[lab-measured] BaTiO3 (tetragonal perovskite, tetragonal to cubic transition on heating): ferroelectric Curie temperature = 123 °C
[lab-measured] Ba0.98Cu0.02TiO3 (ceramic, nominal composition, 77% dense): ferroelectric Curie temperature = 120 °C
[lab-measured] LiTaO3 (stoichiometric composition): ferroelectric Curie temperature = 695 °C
[lab-measured] Bi0.475Na0.475Ba0.05TiO3 (film, permittivity peak at 100 kHz, sol-gel film): ferroelectric Curie temperature = 270 °C